Values from experiment

As measured, BaCo1.2Ti1.2Fe9.6O19 (P63/mmc, ceramic, M-type hexaferrite, sintered with 3 wt% Bi2O3) is found to have a unit cell of a = 5.893 Å, c = 23.231 Å.